Reported measurements

| compound | optical gap [eV], measured |
|---|---|
| ZnS (film, SILAR film, annealed at 300 C, 3.7 nm crystallites) | 3.7 |
| ZnO (P63mc, film, wurtzite, direct, nanocrystalline porous sol-gel film on glass, transmittance, 298 K) | 3.3 |
| CaTiO3 (Pnma, orthorhombic perovskite, layer about 100 um thick, optical transmittance) | 4.0 |
| Ca5Al2Sb6 (Pbam, Ca5Ga2As6 type, optical absorption) | 0.7 |
| TiO2 (I41/amd, anatase, nanoribbons, uncertainty 0.4 eV, diffuse reflectance) | 3.3 |
| In2O3 (film, ultrathin 2D film, 4.5 nm thick, optical absorption) | 3.6 |
| Ge2Sb2Te5 (amorphous, approximate) | 0.7 |
| Sn2S3 (Pnma, film, orthorhombic) | 1.6 |
| BaTiO3 (bulk material) | 3.2 |
| Ge2Sb2Te5 (amorphous, film, doped with 3 wt.% In, as-deposited, spectrophotometry and ellipsometry) | 0.6 |
| Ta2O5 (film, ion beam sputtered, fully oxidised) | 4.3 |
| K2SbF2Cl3 | 4.0 |
| SnS (film, orthorhombic, Sb-doped, spray pyrolysis) | 1.1 |
| LiNbO3 (amorphous, film, indirect transition, as-grown in Ar(90%)+O2(10%), optical absorption) | 2.8 |
| AlN (light polarised E perpendicular to c, in the basal plane) | 5.9 |
| Zn0.3Be0.25Mg0.45O (film, wurtzite, direct; film composition approximate, transmittance) | 4.5 |
| LaCuOS (film, 200 nm film) | 3.1 |
| As2Se3 (amorphous, photon energy where absorption coefficient is 100 cm-1, optical absorption, 300 K) | 1.6 |
| NdFeO3 (orthorhombic) | 2.1 |
| SiC (15R, indirect exciton transition edge, excitonic gap, optical absorption, 6 K) | 3.0 |
| CuInS2 (film, chalcopyrite, direct, p-type, electrodeposited, trace In2O3, photocurrent action spectrum) | 1.5 |
| Ge0.07GaN (P63mc, film, 5e+17 carriers per cm³, wurtzite, direct, n-type, sputtered at 300 C and 120 W, N-deficient, UV-Vis Tauc plot, 298 K) | 3.0 |
| Al2Se3 (powder, diffuse reflectance, 300 K) | 3.1 |
| Ge2Sb2Te5 (amorphous, film, as-deposited, optical absorption) | 0.7 |